Reported measurements

composition, source, melting point [°C]
CsI5, lab-measured, 73
"Nd (β, bcc)", lab-measured, 1021
Ca3MgSi2O8 (incongruent), lab-measured, 1575
NaTaCl6, lab-measured, 484
"ZrB2 (P6/mmm, AlB2 type (C32))", lab-measured, 3245
"CaCN2 (hexagonal, approximate)", lab-measured, 1340
PbI2, lab-measured, 404
BaSO4 (barytes), lab-measured, 1580
FeCl2, lab-measured, 677
La, lab-measured, 910
HfSi2, lab-measured, 1545
IrNb (L1_0), lab-measured, 1900